{"formula": "Na2HPO4(H2O)12", "source": "measured", "heat of fusion [kcal/mol]": 23.9}
{"formula": "LiF", "source": "measured", "heat of fusion [kcal/mol]": 6.47}
{"formula": "Na2Si2O5 (1147 K)", "source": "measured", "heat of fusion [kcal/mol]": 8.46}
{"formula": "ErCl3 (monoclinic)", "source": "measured", "heat of fusion [kcal/mol]": 7.8}